Reported measurements

| formula | density [g/cm³], measured |
|---|---|
| SrCl2 (Fm-3m, fluorite, X-ray density, 300 K) | 3.052 |
| SiC (ceramic, typical specific gravity) | 3.2 |
| Nd (Im-3m, bcc) | 6.8 |
| Yb2(SeO4)3(H2O)8 (hexagonal) | 3.3 |
| SiO2 (stishovite, tetragonal) | 4.2874 |
| Cs (Im-3m, bcc, 293 K) | 1.9 |
| Ca6Si6O17(OH)2 (P2/c, xonotlite, measured specific gravity) | 2.71 |
| CdI2 (α, hexagonal, 303 K) | 5.67 |
| Si3N4 (α, theoretical density from lattice) | 3.188 |
| Se4S4 | 3.2 |
| Bi (298 K) | 9.87 |
| BeO (ceramic, translucent, under 0.5% porosity, 298 K) | 3.01 |
| Si3N4 (Fd-3m, powder, γ, X-ray density) | 3.93 |
| Au0.667Ag0.333 | 16.354 |
| NdB6 (Pm-3m, D2_1) | 4.948 |
| KAlSiO4 (synthetic, orthorhombic, 293 K) | 2.6 |